{"formula": "YBa2Cu3O7 (oxygen content 7-x)", "source": "measured", "elastic constant C22 [GPa]": 268}